composition	Néel temperature (measured) [K]
EuPt4Ge12 (Im-3, polycrystal, filled skutterudite, LaFe4P12 type, highest of several magnetic transitions)	1.78
MnBr2(H2O)4 (approximate, zero field)	2.2
CuO	230
GdBa2Cu3O7 (oxygen content 6+delta)	2.22
Fe3(PO4)2(H2O)4 (approximate)	15
Eu0.7Y0.3MnO3	45
LiCr0.6Fe0.4O2 (approximate)	50
ErCu2Si2 (I4/mmm, ThCr2Si2 type, approximate value)	2
UCu5 (F-43m, polycrystal, UNi5 type)	15.55
Pr0.5Ca0.5MnO3 (Pnma, orthorhombic perovskite, approximate; charge-ordered)	180
LiNiPO4 (olivine)	21
CoO (film, approximate, thin strained epitaxial films (between MnO or on Ag))	300
KFe3(OH)6(SO4)2 (jarosite)	60
Au2MnAl	65
NiCrO3 (R-3c, powder, corundum, approximate, suggested ordering, possibly canted)	250
SmH2	9.6